Experimental results

| compound | nanoindentation hardness [GPa], measured |
|---|---|
| Ni50Mn26.25Ga23.75 (Fm-3m, austenite, individual grain of a polycrystal, along [232], 298 K) | 2.9 |
| TiN (film, sputtered single-layer film on tungsten carbide, maximum value versus depth) | 23.9 |